Measurements on Hg0.7Cd0.3Te (n-type, approximate, electron concentration at most 5e13 cm-3, 77 K) yield an electron mobility of 4 m²/(V s).

Measurements on ZnSe (300 K) yield an electron mobility of 0.053 m²/(V s).

Measurements on SiC (P63mc, film, 4H, maximum over temperature, unintentionally doped n-type epilayer, Hall, 50 K) yield an electron mobility of 2 m²/(V s).

By experiment, one obtains for SiC (3C) an electron mobility of 0.075 m²/(V s).

By experiment, one obtains for Sn (intrinsic, semiconducting tin, 293 K) an electron mobility of 0.2 m²/(V s).

By experiment, one obtains for InAs (film, 2.3e+15 carriers per cm³, undoped epitaxial layer on n++-InAs, 77 K) an electron mobility of 7.3 m²/(V s).

By experiment, one obtains for HgSe (5.5e+18 carriers per cm³, Hall, 150 K) an electron mobility of 1.24 m²/(V s).

Measurements on InAs (F-43m, 1e+17 carriers per cm³, zincblende, 300 K) yield an electron mobility of 2 m²/(V s).

By experiment, one obtains for Cu (298 K) an electron mobility of 0.003 m²/(V s).

Measurements on AgCl (photoexcited carriers, impurity-limited, sample dependent, Hall, 4.2 K) yield an electron mobility of 2 m²/(V s).

Measurements on HgSe (1.1e+18 carriers per cm³, Hall, 200 K) yield an electron mobility of 2.12 m²/(V s).

By experiment, one obtains for Ge (diamond cubic, intrinsic, 300 K) an electron mobility of 0.39 m²/(V s).

Measurements on GaAs (approximate, achieved in refined material) yield an electron mobility of 0.8 m²/(V s).

Measurements on PbSe (300 K) yield an electron mobility of 0.1 m²/(V s).

By experiment, one obtains for PbTe (highest observed, 77 K) an electron mobility of 3.16 m²/(V s).